Experimental results

[measured] InSe (R3m, γ, exfoliated nanoscale flake on silicon, from model fit, along c): thermal conductivity = 0.89 W/(m K)
[measured] Ni (99.0% min purity, 293 K): thermal conductivity = 85 W/(m K)